TiO2 (film, 2p3/2, surface carrying Pt deposit, annealed in air at 450 C, for Ti) was studied experimentally, and its core-level binding energy equals 458.8 eV.

As measured, CsCl (2p1/2, for Cl) is found to have a core-level binding energy of 199.1 eV.

I (4p3/2, from valence band top, for I) was studied experimentally, and its core-level binding energy equals 123 eV.

SnO2 (film, 3d5/2, for Sn) was studied experimentally, and its core-level binding energy equals 486.88 eV.

As measured, Na2SeO3 (3p3/2, for Se) is found to have a core-level binding energy of 164.1 eV.

As measured, Li2S (powder, S 2p3/2, for S) is found to have a core-level binding energy of 160.5 eV.

As measured, Dy2O3 (O 1s, average of database entries, for O) is found to have a core-level binding energy of 530.6 eV.

As measured, Si (Si 2p3/2, p-type substrate under native oxide, for Si) is found to have a core-level binding energy of 99.67 eV.

V (3p, average of unresolved doublet, for V) was studied experimentally, and its core-level binding energy equals 38 eV.

NaClO4 (2p, for Cl) was studied experimentally, and its core-level binding energy equals 208.7 eV.

As measured, Er (3s, for Er) is found to have a core-level binding energy of 2207 eV.

As measured, Ga (3d, for Ga) is found to have a core-level binding energy of 18.6 eV.

As measured, Fe ((001) face, 3p, minority-spin component, substrate emission under oxygen-exposed surface, for Fe) is found to have a core-level binding energy of 52.9 eV.

As measured, W (N5, for W) is found to have a core-level binding energy of 246 eV.

As measured, MoO3 (film, orthorhombic, Mo 3d5/2, C 1s at 284.95 eV, unetched surface, for Mo) is found to have a core-level binding energy of 232.8 eV.

As measured, Nd (4d, doublet not resolved, for Nd) is found to have a core-level binding energy of 120.5 eV.